{"formula": "I2", "source": "measured", "heat of fusion [kJ/mol]": 15.7}
{"formula": "CaCl2(H2O)", "source": "measured", "heat of fusion [kJ/mol]": 17.28}